Values from experiment

| formula | static permittivity, lab-measured |
|---|---|
| Se (amorphous) | 6.3 |
| SrBi4Ti4O15 (amorphous, film, at 1 kHz, spin-coated, heated at 300 C, un-annealed) | 72.81 |